{"formula": "SrIrO3 (powder, monoclinic distorted 6H)", "source": "experimental", "unit cell": "a = 5.6 Å, b = 9.62 Å, c = 14.17 Å"}